Values from experiment

formula & method & Néel temperature [K] \\
\hline
NiVO3 (triclinic distorted corundum) & experiment & 153 \\